compound	Debye temperature (measured) [K]
La2C3 (diffraction, 296 K)	247
CaF2 (from liquid-helium-range heat capacity, calorimetric)	510